Task: give the experimental result for EuOs4As12 (Im-3, filled skutterudite, at 1 T, 2 K).
Answer: saturation moment per atom 0.306 μB

Q: What saturation moment per atom has been measured for Ni (extrapolated to 0 K, 0 K)?
A: 0.616 μB.

Task: give the experimental result for NiMn2O4 (cation distribution parameter y = 0.93, 4.2 K).
Answer: saturation moment per atom 0.25 μB

Q: What saturation moment per atom has been measured for Dy0.4Ho0.6Al2 (4.2 K)?
A: 3.1 μB.

Q: What saturation moment per atom has been measured for LaCo5H3.35 (moment per Co atom)?
A: 0.615 μB.

Task: give the experimental result for HgCr2S4 (Fd-3m, spinel, 4 K).
Answer: saturation moment per atom 0.757 μB

Q: What saturation moment per atom has been measured for Ni (approximate)?
A: 0.6 μB.

Task: give the experimental result for NiZn0.5FeTi0.5O4.
Answer: saturation moment per atom 0.3 μB

Q: What saturation moment per atom has been measured for Co (hcp)?
A: 1.708 μB.

Task: give the experimental result for ErFe0.925Co0.925V0.15 (Fd-3m, MgCu2 type, at 6 T, 3 K).
Answer: saturation moment per atom 1.87 μB

Task: give the experimental result for DyTiFe11 (4.2 K).
Answer: saturation moment per atom 0.7 μB

Q: What saturation moment per atom has been measured for Co (hcp, total moment, extrapolated to 0 K, 0 K)?
A: 1.72 μB.